Measured properties

La2GeS5 (monoclinic, La2GeS5 type, monoclinic angle is gamma (unique axis c)) by measurement -> unit cell a = 7.89 Å
MnSe (Fm-3m, alpha, NaCl type, 450 K) by measurement -> unit cell a = 5.47 Å
Ni53Mn25Ga22 (I4/mmm, powder, tetragonal, 473 K) by measurement -> unit cell a = 3.92 Å, c = 6.45 Å
TaC by measurement -> unit cell a = 4.45 Å
FeTe (P63/mmc, NiAs type) by measurement -> unit cell a = 3.81 Å, c = 5.66 Å
CuBr (F-43m, zinc blende, 300 K) by measurement -> unit cell a = 5.69 Å
La1.4Ba1.6CuO4.93 (P4/mbm, powder, tetragonal La2BaCuO5 type) by measurement -> unit cell a = 6.94 Å, c = 5.88 Å
Nb2AlC (211 MAX phase) by measurement -> unit cell a = 3.1 Å, c = 13.8 Å